Laboratory data

## Ca0.775Bi0.15MoO4 (ceramic, diffuse reflectance Tauc plot)
Measured results
smallest direct gap: 2.9 eV

## ZnIn2Te4 (unpolarized, reflection, 85 K)
Measured results
smallest direct gap: 1.9 eV

## Mg2Si (Fm-3m, fluorite, Γ15 to Γ1 transition, from optical spectra)
Measured results
smallest direct gap: 2.1 eV

## Si (onset of direct transitions in absorption)
Measured results
smallest direct gap: 3.4 eV